{"formula": "Sr0.3333La0.4444TiO3 (Pm-3m, powder, perovskite, pseudocubic cell, octahedral tilting ignored)", "source": "experimental", "unit cell": "a = 3.882 Å"}
{"formula": "Ce1.2Mo6S8 (ceramic, Chevrel phase)", "source": "experimental", "unit cell": "a = 9.12 Å, c = 11.47 Å"}
{"formula": "Tb3Co11B4 (P6/mmm, Ce3Co11B4 type, 298 K)", "source": "experimental", "unit cell": "a = 5.058 Å"}
{"formula": "SiC (α, 17-layer)", "source": "experimental", "unit cell": "a = 3.07 Å"}